Na2CoSiO4 by measurement -> magnetic order antiferromagnetic
CuF2(H2O)2 by measurement -> magnetic order antiferromagnetic
BaFeO2.5 (monoclinic) by measurement -> magnetic order antiferromagnetic
Tb (below 220 K; helical from 220 to 230 K) by measurement -> magnetic order ferromagnetic